{"formula": "BeO (at 450 nm, along c)", "source": "measured", "refractive index": 1.744}
{"formula": "TiO2 (P42/mnm, at 589 nm, rutile, synthetic crystal, greatest principal value)", "source": "measured", "refractive index": 2.9}
{"formula": "K2Pt(NO2)6", "source": "measured", "refractive index": 1.714}
{"formula": "Ca3(AsO4)2(H2O)10 (at 589 nm, rauenthalite, least principal value)", "source": "measured", "refractive index": 1.54}
{"formula": "Fe3(AsO4)2(H2O)8 (at 589 nm, parasymplesite)", "source": "measured", "refractive index": 1.66}
{"formula": "Ba2SiO4 (at 589 nm, greatest principal value)", "source": "measured", "refractive index": 1.83}
{"formula": "CaSe (Fm-3m, at 589 nm, B1)", "source": "measured", "refractive index": 2.274}
{"formula": "Fe2(SO4)3(H2O)9 (at 589 nm, paracoquimbite, in the basal plane)", "source": "measured", "refractive index": 1.55}
{"formula": "CaCO3 (R-3c, at 500 nm, calcite, in the basal plane)", "source": "measured", "refractive index": 1.6664}
{"formula": "NaNO2 (at 589 nm, greatest principal value)", "source": "measured", "refractive index": 1.648}
{"formula": "Cr (at 488 nm)", "source": "measured", "refractive index": 2.48}
{"formula": "CaSO4 (at 589 nm, greatest principal value, 298 K)", "source": "measured", "refractive index": 1.613}
{"formula": "LiTaO3 (at 4000 nm, along c)", "source": "measured", "refractive index": 2.0377}
{"formula": "Li2Si2O5 (at 589 nm, low-temperature form, least principal value)", "source": "measured", "refractive index": 1.549}
{"formula": "Fe2SiO4 (at 589 nm, fayalite, middle principal value)", "source": "measured", "refractive index": 1.869}
{"formula": "Mn (at 680 nm, vacuum-distilled Mn)", "source": "measured", "refractive index": 2.85}